Measured properties

formula	refractive index (experimental)
Al2(SO4)3(H2O)18 (at 589 nm, alunogenite, middle principal value)	1.474
H2O (at 589 nm, hexagonal ice, along c, 270 K)	1.3104
CsBr (Pm-3m, at 589 nm, B2)	1.7038
NH4Cl (at 686 nm, α)	1.6326
SiC (at 496 nm, in the basal plane)	2.68
Cs2SO4 (at 656 nm, middle principal value)	1.5619
NaH2PO4(H2O)1 (at 589 nm, middle principal value)	1.4852
AgGaS2 (at 10600 nm, in the basal plane, 293 K)	2.34